Experiments find that ZrSiO4 (ceramic, zircon, corrected to zero porosity, 1473 K) has a thermal conductivity of 3.935 W/(m K).

Experiments find that Te (in the basal plane, 300 K) has a thermal conductivity of 1.97 W/(m K).

Experiment gives Al2O3 (sapphire, 1273 K) a thermal conductivity of 7.9 W/(m K).

Experiment gives Cu a thermal conductivity of 364 W/(m K).

Experiments find that ZnSe (300 K) has a thermal conductivity of 16 W/(m K).

Experiments find that CsBr (371 K) has a thermal conductivity of 0.837 W/(m K).

Experiments find that Al (film, sputtered thin film in magneto-optical disk stack) has a thermal conductivity of 190 W/(m K).

Experiment gives TiC (fcc) a thermal conductivity of 34 W/(m K).